Values from experiment

Researchers measured Mg2(B6O7(OH)6)2(H2O)9 (R-3c, macallisterite) and found that its unit cell is a = 11.55 Å, c = 35.57 Å.
When CoGa2O4 (Fd-3m, spinel) is measured, the unit cell is a = 8.31 Å.
Researchers measured AuGa2 (cubic) and found that its unit cell is a = 6.09 Å.
Researchers measured Sc7Cl10C2 and found that its unit cell is a = 18.62 Å, b = 3.5 Å, c = 11.81 Å.
When Zn2InTe3I (cubic) is measured, the unit cell is a = 6.12 Å.
Researchers measured Nd2WO6 (monoclinic, scheelite-related) and found that its unit cell is a = 15.92 Å, b = 11.39 Å, c = 5.51 Å.
When Ni3Al (Pm-3m, L1_2 (γ'), stoichiometric, 298 K) is measured, the unit cell is a = 3.57 Å.
Researchers measured CdS (P63mc, wurtzite) and found that its unit cell is a = 4.13 Å, c = 6.75 Å.
Researchers measured W (Im-3m, bcc, recovered after high-pressure laser heating, 298 K) and found that its unit cell is a = 3.16 Å.
When UW4C4 (P4/m) is measured, the unit cell is a = 8.33 Å, c = 3.14 Å.
When Al4C4Si (hexagonal) is measured, the unit cell is a = 3.28 Å, c = 21.68 Å.
Researchers measured CaSi2 (R-3m, C12) and found that its unit cell is a = 3.88 Å, c = 30.4 Å.
Researchers measured Gd (Im-3m, β, bcc, high-temperature phase, stable above 1535 K) and found that its unit cell is a = 4.06 Å.
When Cr(PO3)3 (C form) is measured, the unit cell is a = 10.53 Å, b = 19 Å, c = 9.35 Å.
When PrNi2 (Fd-3m, C15 Laves (MgCu2 type)) is measured, the unit cell is a = 7.29 Å.
When (ZrO2)0.98(Y2O3)0.02 (P42/nmc, tetragonal, fluorite-type non-primitive cell, 873 K) is measured, the unit cell is a = 5.12 Å, c = 5.21 Å.